Measured properties

FePO4(H2O)2 (Pbca, strengite, calculated from X-ray cell) by measurement -> density 2.8 g/cm³
Au (printed as specific gravity) by measurement -> density 20 g/cm³
Ag3AuSe2 (I4132, fischesserite, X-ray density) by measurement -> density 9.1 g/cm³
CuZn7(OH)13(SiO(OH)3SO4) (bechererite, directly measured) by measurement -> density 3.5 g/cm³
Li2SO4 (P21/c, monoclinic) by measurement -> density 2.2 g/cm³
K2Sn2S5 (monoclinic, calculated from the measured cell) by measurement -> density 3.3 g/cm³
PuAl4 by measurement -> density 6.1 g/cm³
TbB4 (P4/mbm, powder, ThB4 type, X-ray density) by measurement -> density 6.6 g/cm³
PdAsSe (kalungaite, calculated from X-ray cell, natural mineral) by measurement -> density 7.6 g/cm³
(UO2)3(AsO4)2(H2O)12 (troegerite) by measurement -> density 3.6 g/cm³
BN (α) by measurement -> density 2.3 g/cm³
Ca3Cr2(SiO4)3 (uvarovite garnet, natural mineral) by measurement -> density 3.8 g/cm³
CrB2 (hexagonal) by measurement -> density 5.2 g/cm³
Co(NO3)2(H2O)6 (monoclinic, 298 K) by measurement -> density 1.9 g/cm³
ThOSe (P4/nmm, PbFCl type, X-ray density) by measurement -> density 9.5 g/cm³
AgSbS2 (miargyrite) by measurement -> density 5.2 g/cm³
SbBr3 (298 K) by measurement -> density 4.3 g/cm³
Al4(PO4)3(OH)3 (trolleite, natural mineral, minor Fe and Ca) by measurement -> density 3.1 g/cm³
Fe (initial density of shock-test sample) by measurement -> density 7.8 g/cm³
(NH4)2HPO4 (printed as specific gravity) by measurement -> density 1.6 g/cm³
Zn (hexagonal) by measurement -> density 7.3 g/cm³
Cr2O3 (R-3c, corundum structure) by measurement -> density 5.2 g/cm³
Nd6Ge2.5S14 (hexagonal, calculated from X-ray cell) by measurement -> density 4.9 g/cm³
TiO2 (P42/mnm, rutile, specific gravity) by measurement -> density 4.2 g/cm³